Na (bcc, enthalpy of atomization at 298 K, 298 K) was studied experimentally, and its cohesive energy equals 26 kcal/mol.
Pt (heat of sublimation, 298 K) was studied experimentally, and its cohesive energy equals 127 kcal/mol.
ZnS (four-coordinate structure) was studied experimentally, and its cohesive energy equals 147 kcal/mol.
As measured, Y (sublimation enthalpy at 298 K, 298 K) is found to have a cohesive energy of 103 kcal/mol.
Kr (solid, heat of sublimation at 0 K, 0 K) was studied experimentally, and its cohesive energy equals 2.6 kcal/mol.
As measured, V (heat of sublimation, 298 K) is found to have a cohesive energy of 123 kcal/mol.
Pb (corrected to 0 K, 0 K) was studied experimentally, and its cohesive energy equals 51 kcal/mol.
As measured, BeS (four-coordinate structure) is found to have a cohesive energy of 200 kcal/mol.
CaI2 (P-3m1, CdI2 type) was studied experimentally, and its cohesive energy equals 221 kcal/mol.
PbF2 (Pnma, PbCl2 type) was studied experimentally, and its cohesive energy equals 244 kcal/mol.
C (graphite, standard enthalpy of atomization at 298 K, 298 K) was studied experimentally, and its cohesive energy equals 172 kcal/mol.
Ni (enthalpy of formation of gaseous atoms, 298 K) was studied experimentally, and its cohesive energy equals 103 kcal/mol.
S (atomisation enthalpy from standard state) was studied experimentally, and its cohesive energy equals 67 kcal/mol.
As measured, Th (enthalpy of atomization at 298 K, 298 K) is found to have a cohesive energy of 138 kcal/mol.
As measured, TeO2 is found to have a cohesive energy of 242 kcal/mol.
As measured, LaN (six-coordinate structure) is found to have a cohesive energy of 289 kcal/mol.
Mn (heat of atomization, 300 K) was studied experimentally, and its cohesive energy equals 67 kcal/mol.
C (diamond, approximate) was studied experimentally, and its cohesive energy equals 170 kcal/mol.
Ce (γ, enthalpy of atomization at 300 K, 300 K) was studied experimentally, and its cohesive energy equals 98 kcal/mol.
Pd (sublimation enthalpy at 298 K, 298 K) was studied experimentally, and its cohesive energy equals 91 kcal/mol.
As measured, Ag (standard enthalpy of atomization at 298 K, 298 K) is found to have a cohesive energy of 69 kcal/mol.
As measured, Rh (enthalpy of formation of gaseous atoms, 298 K) is found to have a cohesive energy of 138 kcal/mol.
As measured, Cd (P63/mmc, hcp, heat of atomization at 25 C, 298 K) is found to have a cohesive energy of 27 kcal/mol.
As measured, Os (heat of atomization) is found to have a cohesive energy of 187 kcal/mol.